| composition | cohesive energy [kJ/mol], measured |
|---|---|
| K (enthalpy of sublimation at 298 K, 298 K) | 89 |
| Na (standard enthalpy of atomisation) | 108 |
| Mg (enthalpy of atomization at 298 K, 298 K) | 150 |
| Ge (Fd-3m, diamond, heat of sublimation) | 374 |
| C (graphite, standard formation enthalpy of gaseous atom) | 717 |
| Zn (standard enthalpy of atomization at 298 K, 298 K) | 130 |
| Ge (standard enthalpy of atomisation from the element's standard state, not 0 K energy) | 372 |
| Be (atomization enthalpy of standard state, 298 K) | 324 |